Task: give the experimental result for ZnO (film, oxygen-deficient ZnOx, hydrogen-treated, spray-deposited).
Answer: electron mobility 10 cm²/(V s)

Task: give the experimental result for ZnO (moderately doped, highest value).
Answer: electron mobility 130 cm²/(V s)

Q: What electron mobility has been measured for Ag (metal, from conductivity times Hall coefficient, Hall)?
A: 57 cm²/(V s).

Q: What electron mobility has been measured for CdS (1.3e+18 carriers per cm³, n-type, Ga-doped, Hall, 298 K)?
A: 256 cm²/(V s).

Q: What electron mobility has been measured for ZnIn2Se4 (I-4, defect chalcopyrite, 298 K)?
A: 35 cm²/(V s).

Q: What electron mobility has been measured for GaAs (F-43m, zincblende, 298 K)?
A: 9340 cm²/(V s).

Q: What electron mobility has been measured for GaAs (film, undoped n-type epitaxial layer, AsH3 vapour-phase growth, highest value, impurity-limited, 77 K)?
A: 82000 cm²/(V s).

Q: What electron mobility has been measured for InP (film, 6.3e+14 carriers per cm³, n-type, undoped epitaxial layer, Hall, 300 K)?
A: 5100 cm²/(V s).

Q: What electron mobility has been measured for Ga2O3 (β, undoped n-type, Verneuil-grown, reducing atmosphere, carriers of order 1e18 cm-3)?
A: 80 cm²/(V s).

Task: give the experimental result for BaSnO3 (3e+18 carriers per cm³, undoped, flux-grown, as-grown, Hall, 298 K).
Answer: electron mobility 180 cm²/(V s)

Q: What electron mobility has been measured for GaN (1e+18 carriers per cm³, n-type, Hall, 298 K)?
A: 441 cm²/(V s).

Q: What electron mobility has been measured for CdTe (298 K)?
A: 1200 cm²/(V s).

Q: What electron mobility has been measured for Ga0.47In0.53As (film, 1e+15 carriers per cm³, n-type, MOCVD layer, 300 K)?
A: 11200 cm²/(V s).

Task: give the experimental result for ZnO (1e+14 carriers per cm³, bulk, weakly n-type, Li about 3e16 cm-3, approximate, 298 K).
Answer: electron mobility 150 cm²/(V s)

Q: What electron mobility has been measured for In0.53Ga0.47As (low field)?
A: 12000 cm²/(V s).

Q: What electron mobility has been measured for GaAs (F-43m, film, 1e+12 carriers per cm³, zincblende, high-purity epitaxial, 100 um thick, 77 K)?
A: 161000 cm²/(V s).